Ca5In2Sb6 possesses a band gap of 0.64 eV. CaSiN2 (orthorhombic) is a wide-gap material whose band gap is 4.16 eV.